Laboratory data

Experiment gives SiC (pure crystalline ceramic) a density of 3.22 g/cm³.

Experiments find that (NH4)2SiF6 (baraite (hexagonal)) has a density of 2.152 g/cm³.

Experiment gives SiO2 (amorphous, film, CVD from silane and oxygen at 450 C, contains H) a density of 2.1 g/cm³.

Experiments find that Na3Mg4AlSi8O22(OH)2 (C2/m, eckermannite, synthetic, calculated from X-ray cell) has a density of 2.97 g/cm³.

Experiments find that RhSe2 (Pa-3, powder, pyrite) has a density of 8.012 g/cm³.

Experiment gives LiFePO4 a density of 3.6 g/cm³.

Experiment gives Ca4MnFe4(PO4)6(OH)4(H2O)12 (zodacite, measured specific gravity) a density of 2.68 g/cm³.

Experiment gives Ag8GeTe6 (theoretical density from X-ray cell) a density of 7.31 g/cm³.

Experiment gives Mn (I4/mmm, γ, 293 K) a density of 7.18 g/cm³.

Experiment gives CuEr5Pb3Se11 (orthorhombic) a density of 7.594 g/cm³.

Experiment gives Sm0.58Y0.42S (Fm-3m, polycrystal, NaCl type) a density of 5.82 g/cm³.

Experiment gives H2O (ordinary hexagonal ice, 273 K) a density of 0.91 g/cm³.

Experiment gives K (given as relative density) a density of 0.86 g/cm³.

Experiments find that AgReO4 has a density of 6.933 g/cm³.

Experiments find that MoSi2 (I4/mmm, C11b) has a density of 6.3 g/cm³.

Experiments find that NaCl (X-ray density from cell parameter) has a density of 2.164 g/cm³.

Experiment gives Cu5Pb2(TeO6)2(OH)2 (timroseite, orthorhombic, calculated from X-ray cell) a density of 6.982 g/cm³.

Experiments find that Ti2(PO4)2O(H2O) (P21) has a density of 3.1 g/cm³.

Experiment gives Mg3Al2Si3O12 (pyrope, garnet, 298 K) a density of 3.567 g/cm³.

Experiment gives Li2B4O7 (tetragonal) a density of 2.45 g/cm³.

Experiments find that TiN (Fm-3m, B1) has a density of 5.4 g/cm³.

Experiments find that Sb2S3 (stibnite, average for natural mineral samples) has a density of 4.6 g/cm³.

Experiment gives TaC a density of 14.53 g/cm³.

Experiment gives LiBr a density of 3.48 g/cm³.